Reported measurements

Q: What refractive index has been measured for Al2O3 (ceramic, at 1.763e+06 nm, at 170 GHz, 99.7 grade)?
A: 3.15.

Q: What refractive index has been measured for MnS2 (Pa-3, at 589 nm, hauerite (pyrite type))?
A: 2.69.

Task: give the experimental result for NaCa5H4(AsO4)5(H2O)4 (at 589 nm, mcnearite, least principal value).
Answer: refractive index 1.559

Q: What refractive index has been measured for AgI (at 486 nm)?
A: 2.267.

Task: give the experimental result for LiNbO3 (wavelength within 546-633 nm, in the basal plane).
Answer: refractive index 2.286

Task: give the experimental result for Na2Si2O5 (at 589 nm, orthorhombic, middle principal value).
Answer: refractive index 1.514

Task: give the experimental result for Nb0.5Ti0.5 (at 5000 nm, annealed 1200 C).
Answer: refractive index 9.68

Task: give the experimental result for Ca4(CO3)Si6Al6O24 (at 589 nm, meionite, along c).
Answer: refractive index 1.565

Q: What refractive index has been measured for Ca(IO3)2(H2O)6 (at 532 nm, middle principal value)?
A: 1.654.

Task: give the experimental result for Rb2SeO4 (at 589 nm, orthorhombic, middle principal value).
Answer: refractive index 1.5537

Q: What refractive index has been measured for Ca0.97Yb0.03F2.03 (Fm-3m, ceramic, fluorite, at lasing wavelength, 1025-1040 nm)?
A: 1.4366.

Task: give the experimental result for Ca(NbO3)2 (Pbcn, fersmite, middle principal value).
Answer: refractive index 2.1

Task: give the experimental result for Mg7(SiO4)2(OH)6 (P63, at 589 nm, phase A, least principal value).
Answer: refractive index 1.638

Task: give the experimental result for AgGaS2 (at 1060 nm, in the basal plane, 293 K).
Answer: refractive index 2.45

Q: What refractive index has been measured for K5Nd(MoO4)4 (R-3m, approximate, in the basal plane, 300 K)?
A: 1.78.

Q: What refractive index has been measured for Al2O3 (film, at 550 nm, listed at 313 K, probably substrate temperature)?
A: 1.59.

Q: What refractive index has been measured for Ca12Al14O32F2 (at 589 nm, cubic)?
A: 1.601.

Q: What refractive index has been measured for Na3Mn5Si8O24 (C2/m, at 589 nm, ungarettiite, least principal value)?
A: 1.717.

Q: What refractive index has been measured for Na1.28Ca2.72Al5.04Si6.96O24.68Cl0.32 (at 600 nm, scapolite, natural mineral, in the basal plane)?
A: 1.5853.

Q: What refractive index has been measured for Al2O3 (R-3c, at 577 nm, sapphire)?
A: 1.77.

Task: give the experimental result for Nb2O5 (at 632.8 nm, P).
Answer: refractive index 2.5

Q: What refractive index has been measured for (Ca1.88Na0.79K0.35)(Mg1.84Mn0.05Fe2.47Al0.18Ti0.45)Al2Si6O23 (at 589 nm, kaersutite, greatest principal value)?
A: 1.725.

Q: What refractive index has been measured for ZnTe (at 1150 nm)?
A: 2.77.

Task: give the experimental result for Zn3AgInS5 (at 639 nm, along c, 298 K).
Answer: refractive index 2.43